{"formula": "Mg1.58Fe0.42SiO4 (at 589 nm, olivine, natural meteoritic olivine, composition inferred from indices, least principal value)", "source": "experimental", "refractive index": 1.676}
{"formula": "PbSe (film, at 5400 nm)", "source": "experimental", "refractive index": 4.87}
{"formula": "KCr(SO4)2(H2O)12 (at 589 nm, cubic, 298 K)", "source": "experimental", "refractive index": 1.4814}
{"formula": "BO(OH) (at 589 nm)", "source": "experimental", "refractive index": 1.619}
{"formula": "Y3Al5O12 (garnet, Nd-doped laser crystal)", "source": "experimental", "refractive index": 1.823}
{"formula": "K2Ni(SO4)2(H2O)6 (at 589 nm, monoclinic, least principal value)", "source": "experimental", "refractive index": 1.484}
{"formula": "GaP (at 488 nm, 298 K)", "source": "experimental", "refractive index": 3.7}
{"formula": "PbSO4 (Pnma, at 686.7 nm, anglesite, greatest principal value, 293 K)", "source": "experimental", "refractive index": 1.8842}
{"formula": "SiO2 (at 589 nm, tridymite, orthorhombic, synthetic, least principal value)", "source": "experimental", "refractive index": 1.469}
{"formula": "CdS (at 488 nm, in the basal plane)", "source": "experimental", "refractive index": 2.79}
{"formula": "MnSO4(H2O) (at 589 nm, in white light, least principal value)", "source": "experimental", "refractive index": 1.562}
{"formula": "Al2(SO4)3(H2O)17 (P-1, at 589 nm, alunogen, middle principal value)", "source": "experimental", "refractive index": 1.463}
{"formula": "MgCrO4(H2O)7 (at 589 nm, least principal value)", "source": "experimental", "refractive index": 1.5211}
{"formula": "As2S3 (amorphous, at 1000 nm)", "source": "experimental", "refractive index": 2.4777}
{"formula": "KAlSi3O8 (P-1, at 589 nm, microcline, least principal value)", "source": "experimental", "refractive index": 1.514}
{"formula": "LiAlSi2O6 (at 589 nm, high-temperature tetragonal spodumene, along c)", "source": "experimental", "refractive index": 1.524}